Task: give the experimental result for S (β, monoclinic).
Answer: density 2 g/cm³

Q: What density has been measured for Fe0.911O (Fm-3m, rock-salt)?
A: 5.6 g/cm³.

Q: What density has been measured for RbIO3 (perovskite type)?
A: 4.7 g/cm³.

Task: give the experimental result for LiPO3 (powder, 293 K).
Answer: density 2.5 g/cm³

Q: What density has been measured for K4MnCl6 (hexagonal, artificial crystals, specific gravity)?
A: 2.3 g/cm³.

Q: What density has been measured for LiF (thermoluminescent dosimeter material, solid)?
A: 2.6 g/cm³.

Q: What density has been measured for Au?
A: 19 g/cm³.

Task: give the experimental result for SrAl2Si2O8 (triclinic).
Answer: density 3.1 g/cm³

Task: give the experimental result for BaTi6Cr2O16(H2O) (I41/a, redledgeite, calculated from X-ray cell).
Answer: density 4.4 g/cm³

Task: give the experimental result for In2O3 (film, ion-beam sputtered at 600 eV, 98.6% dense).
Answer: density 7 g/cm³

Task: give the experimental result for Na2Mg(B6O8(OH)4)2(H2O)4 (P21/c, aristarainite).
Answer: density 2 g/cm³

Q: What density has been measured for MgSO4(H2O) (monoclinic, 298 K)?
A: 2.6 g/cm³.

Task: give the experimental result for Cu2ZnSnSe4 (tetragonal, grown by Bridgman method).
Answer: density 5.7 g/cm³

Task: give the experimental result for NH4NO3 (solid, given as specific gravity).
Answer: density 1.7 g/cm³

Task: give the experimental result for NaNO3 (soda niter, specific gravity of mineral).
Answer: density 2.3 g/cm³

Task: give the experimental result for Al2O3 (ceramic, 99% pure).
Answer: density 3.9 g/cm³

Task: give the experimental result for Cu2S (chalcosite).
Answer: density 5.7 g/cm³

Task: give the experimental result for GdB6.
Answer: density 5.3 g/cm³

Q: What density has been measured for SiO2 (high cristobalite, given as specific gravity)?
A: 2.2 g/cm³.

Q: What density has been measured for SiC (ceramic, typical commercial ceramic)?
A: 3.2 g/cm³.

Q: What density has been measured for AlO(OH) (γ)?
A: 3 g/cm³.

Q: What density has been measured for ZnAl6(PO4)4(OH)8(H2O)4 (faustite)?
A: 2.9 g/cm³.

Q: What density has been measured for CaMgSi2O6 (pyroxene, 300 K)?
A: 3.3 g/cm³.

Task: give the experimental result for Ba(UO2)2(PO4)2(H2O)8 (P42/n, meta-uranocircite I).
Answer: density 4 g/cm³

Q: What density has been measured for In (f.c.t., 293 K)?
A: 7.3 g/cm³.

Q: What density has been measured for Ni3(AsO4)2(H2O)8?
A: 3.1 g/cm³.

Q: What density has been measured for CrB4 (orthorhombic)?
A: 4.2 g/cm³.

Q: What density has been measured for NpBr3 (298 K)?
A: 6.7 g/cm³.

Q: What density has been measured for Pu (beta, body-centered monoclinic, calculated from unit cell, 463 K)?
A: 18 g/cm³.

Task: give the experimental result for Bi2O3 (α (bismite)).
Answer: density 9.4 g/cm³

Task: give the experimental result for BaTi4O9.
Answer: density 4.6 g/cm³

Q: What density has been measured for PbCrO4 (crocoite, natural, Dundas)?
A: 6.1 g/cm³.